Measured properties

compound, source, Schottky barrier for electrons [eV]
"Si ((111) face, n-type, with Pd2Si)", lab-measured, 0.74
GaN (with Pd), lab-measured, 0.96
"Si ((111) face, epitaxial, 8-fold type B interface, with CoSi2)", lab-measured, 0.67
"SiC (P63mc, (0001) face, 4H, n-type, as-deposited contact, with Ti0.58W0.42)", lab-measured, 1.23
"GaP (n-type, chemically etched surface, with Ag, 300 K)", lab-measured, 1.2
"GaAs (n-type, with Ag, 300 K)", lab-measured, 0.93
"ZnS (n-type, highest reported value, with Mg, 300 K)", lab-measured, 0.82
"GaN (n-type, zero-bias mean of Gaussian barrier distribution, with Ni)", lab-measured, 0.8727
"Ge (n-type, with Os, 300 K)", lab-measured, 0.4
"SiC (P63mc, 4H, n-type, unannealed contact, with Mo)", lab-measured, 1.11
"GaAs (n-type, HCl:H2O cleaned, as-deposited contact, with Ni)", lab-measured, 0.77
"ZnO (film, MBE film on sapphire, with Ag)", lab-measured, 0.736